Researchers measured Gd3Ga5O12 (Nd,Cr-codoped) and found that its heat capacity is 386.2 J/(mol K).
Researchers measured La and found that its heat capacity is 27 J/(mol K).
When Ag (commercial high purity, 298 K) is measured, the heat capacity is 25.2 J/(mol K).
Researchers measured Be (298 K) and found that its heat capacity is 16.49 J/(mol K).
Researchers measured NaCl (Fm-3m, rock salt, 286 to 318 K) and found that its heat capacity is 53.6 J/(mol K).
When SiC (ceramic, sintered, 298 K) is measured, the heat capacity is 28 J/(mol K).
Researchers measured Ni (typical value, moderate temperatures) and found that its heat capacity is 27 J/(mol K).
When C (carbon/graphite, 298 K) is measured, the heat capacity is 8.41 J/(mol K).
Researchers measured Be (mean over range, 273 to 373 K) and found that its heat capacity is 18.14 J/(mol K).
When PbTe is measured, the heat capacity is 50.7 J/(mol K).
When Ce2O3 (sample composition listed as Ce2O3.33, 296.61 K) is measured, the heat capacity is 114.7 J/(mol K).
Researchers measured Ga (orthorhombic, 273 to 297 K) and found that its heat capacity is 26 J/(mol K).
When Sn (α (grey tin)) is measured, the heat capacity is 24.5 J/(mol K).
Researchers measured Dy (298 K) and found that its heat capacity is 27.9 J/(mol K).
When Co (273 to 373 K) is measured, the heat capacity is 24.7 J/(mol K).
When B4C (300 K) is measured, the heat capacity is 54.25 J/(mol K).
When Ho is measured, the heat capacity is 26.3 J/(mol K).
When K2PtCl4 (298 K) is measured, the heat capacity is 180.3 J/(mol K).
When CuS (298 K) is measured, the heat capacity is 47.82 J/(mol K).
Researchers measured MgFe2O4 (magnesioferrite, 298 K) and found that its heat capacity is 137.78 J/(mol K).
Researchers measured Ba2TiO4 (298.42 K) and found that its heat capacity is 149.2 J/(mol K).
Researchers measured CsI (298 K) and found that its heat capacity is 52.8 J/(mol K).
Researchers measured FeSO4(H2O)7 (P21/c, melanterite, 298.15 K) and found that its heat capacity is 394 J/(mol K).
Researchers measured Rh and found that its heat capacity is 25.2 J/(mol K).